{"formula": "Fe14Lu2B", "source": "experimental", "Curie temperature [K]": 538}
{"formula": "Sr2FeReO6 (I4/m, double perovskite)", "source": "experimental", "Curie temperature [K]": 401}